Si (steady state intrinsic diffusion, for P) was studied experimentally, and its activation energy of diffusion equals 3.6 eV. Si (interstitial contribution to self-diffusion (D_I C_I* product), for Si) was studied experimentally, and its activation energy of diffusion equals 4.68 eV. Sn (tetragonal, self-diffusion, for Sn, along c) was studied experimentally, and its activation energy of diffusion equals 1.11 eV. W (Im-3m, bcc, volume diffusion, for Th) was studied experimentally, and its activation energy of diffusion equals 5.204 eV. Si (interstitial Li+, Arrhenius fit to measured data, for Li) was studied experimentally, and its activation energy of diffusion equals 0.66642 eV. As measured, Si (for Sb) is found to have an activation energy of diffusion of 3.87 eV. V (average of experimental values, interstitial solute, for N) was studied experimentally, and its activation energy of diffusion equals 1.5 eV. Au0.51Zn0.49 (β', for Zn, 701 to 923 K) was studied experimentally, and its activation energy of diffusion equals 1.5 eV.